Values from experiment

According to lab measurements, VN0.4 (hexagonal) has a Knoop hardness of 1900 kgf/mm².